Experimental results

In the laboratory, Cr3Pt (Pm-3n, A15) shows a unit cell of a = 4.706 Å.

In the laboratory, Na2Ti(IO3)6 (P63) shows a unit cell of a = 9.649 Å, c = 5.198 Å.

In the laboratory, CaAl2Si7O18(H2O)7 (stellerite) shows a unit cell of a = 13.625 Å, b = 18.284 Å, c = 17.85 Å.

In the laboratory, W2C (P-31m, powder, ε-Fe2N type, quenched from 2370-2670 K) shows a unit cell of a = 5.184 Å, c = 4.721 Å.